Na2O2 (approximate) by measurement -> melting point 675 °C
TiBr4 by measurement -> melting point 39 °C
Ta (polycrystal, arc melted) by measurement -> melting point 3000 °C
Cs (Im-3m, bcc, extrapolated from melting curve) by measurement -> melting point 29.7 °C
NdB6 by measurement -> melting point 2538 °C
CoSb3 (Im-3, skutterudite) by measurement -> melting point 873 °C
Er (hexagonal) by measurement -> melting point 1529 °C
MoSi2 (approximate) by measurement -> melting point 2000 °C
Cd2Na by measurement -> melting point 385 °C
Ta2O5 by measurement -> melting point 1879 °C
UO2Cl2 by measurement -> melting point 578 °C
Sb2OS2 (kermesite) by measurement -> melting point 517 °C